Laboratory data

Experiment gives UAl4 (60 g load) a microindentation hardness of 364 kgf/mm². Experiments find that CuB40 (R-3m, 50 g load) has a microindentation hardness of 4180 kgf/mm². Experiment gives NiSi2 (Fm-3m, fluorite) a microindentation hardness of 1019 kgf/mm². Experiment gives Be2C (cubic) a microindentation hardness of 2700 kgf/mm². Experiment gives CdGeP2 (I-42d, chalcopyrite) a microindentation hardness of 850 kgf/mm². Experiments find that TiB2 (film, CVD coating deposited at 600 C, 6 nm grain size) has a microindentation hardness of 2900 kgf/mm². Experiment gives Mo3Si (load 100 g) a microindentation hardness of 1310 kgf/mm². Experiments find that W2C has a microindentation hardness of 1780 kgf/mm². Experiments find that Mo2C (hexagonal, L'3 type, 50 g load) has a microindentation hardness of 1950 kgf/mm². Experiments find that HfBe13 (Fm-3c, NaZn13 type) has a microindentation hardness of 1200 kgf/mm². Experiment gives USi (orthorhombic) a microindentation hardness of 745 kgf/mm². Experiment gives WSi2 (C11 tetragonal, 100 g load) a microindentation hardness of 1090 kgf/mm². Experiment gives Cu3Au (disordered, quenched from 650 C, 20 g load, 30 s dwell, 293 K) a microindentation hardness of 94.6 kgf/mm². Experiment gives Cu1.8Ge1.2As0.6Se2.4 (F-43m, sphalerite) a microindentation hardness of 430 kgf/mm². Experiments find that TiC (approximate value, 298 K) has a microindentation hardness of 3000 kgf/mm². Experiment gives AlSb (F-43m, sphalerite, 50 g load) a microindentation hardness of 400 kgf/mm². Experiments find that InSb ((112) face, 3e+16 carriers per cm³, n-type, 50 g load, mechanically polished) has a microindentation hardness of 231 kgf/mm². Experiment gives Cr3Si (load 50 g) a microindentation hardness of 1005 kgf/mm². Experiments find that FeZn13 (ζ, 20 g load, layer in galvanised coating) has a microindentation hardness of 270 kgf/mm². Experiments find that TaSi2 (P6222, CrSi2 type, 100 g load) has a microindentation hardness of 1560 kgf/mm². Experiment gives FeAl a microindentation hardness of 640 kgf/mm². Experiments find that La5Ge3 has a microindentation hardness of 345 kgf/mm². Experiments find that NbC0.76 (load 50 g) has a microindentation hardness of 2560 kgf/mm². Experiments find that Mo2C has a microindentation hardness of 1950 kgf/mm². Experiment gives CuInSe2 (I-42d, chalcopyrite) a microindentation hardness of 210 kgf/mm². Experiments find that WSi2 (I4/mmm, ceramic, C11b, 100 g load, hot-pressed) has a microindentation hardness of 1090 kgf/mm². Experiment gives CrB2 a microindentation hardness of 1700 kgf/mm². Experiments find that ZnTe has a microindentation hardness of 90 kgf/mm². Experiments find that B (R-3m, β, 50 g load) has a microindentation hardness of 3420 kgf/mm². Experiments find that Pb4FeSb6S14 (jamesonite, natural mineral, mean value) has a microindentation hardness of 109 kgf/mm². Experiments find that CsBr (Pm-3m, (100) face, CsCl type, bulk value) has a microindentation hardness of 21 kgf/mm². Experiments find that In4SbTe3 (Fm-3m, polycrystal, rock-salt) has a microindentation hardness of 124 kgf/mm².